| compound | static permittivity, experimental |
|---|---|
| BaTiO3 (tetragonal, constant stress, engineered domains, domain size 15 um, along [111], 298 K) | 2853 |
| Kr (solid, 20 K) | 1.88 |
| Be3Al2Si6O18 (beryl, at 0.01 MHz, along c, 298 K) | 6.08 |
| ZrS2 (P-3m1, CdI2 type, in the basal plane, 298 K) | 34.5 |
| NaAlSi2O6(H2O) (analcime, at radio frequencies) | 5.88 |
| TiO2 (P42/mnm, rutile, at 1 kHz, 298 K) | 100 |
| In2Se3 | 16.68 |
| WO3 (film, evaporated film, 298 K) | 20 |